Values from experiment

composition & method & Vickers hardness [kgf/mm²] \\
\hline
Al2O3 (R-3c, ceramic, α, >99.7% pure, 500 g load) & experiment & 1630 \\
MgB2 (film, as-deposited nanocrystalline aerosol-deposited layer, 50 gf load, 298 K) & experiment & 700 \\